Experimental results

| compound | refractive index, experimental |
|---|---|
| AgGaS2 (at 633 nm, tetragonal (-42m), in the basal plane) | 2.553 |
| Mn2SiO4 (at 589 nm, tephroite, middle principal value) | 1.805 |
| Ca2MgSi2O7 (at 589 nm, akermanite) | 1.633 |
| ZnSiF6(H2O)6 (R-3, at 589 nm, least principal value) | 1.3824 |